Measured properties

compound & method & diffusion prefactor D0 [cm²/s] \\
\hline
InSb (F-43m, zinc blende, for Sn, 673 to 785 K) & experiment & 5.5e-08 \\
Fe0.736Ni0.244Ti0.02 (for Fe, 1273 to 1473 K) & experiment & 15000 \\